Researchers measured TiO2 (P42/mnm, at 589 nm, rutile, natural crystal, relative to air, in the basal plane) and found that its refractive index is 2.6158. When SiO2 (amorphous, optical frequencies) is measured, the refractive index is 1.46. When CaSiO3 (at 589 nm, wollastonite, average for natural mineral, middle principal value) is measured, the refractive index is 1.639. When KAlSi3O8 (at 589 nm, orthoclase, greatest principal value) is measured, the refractive index is 1.522.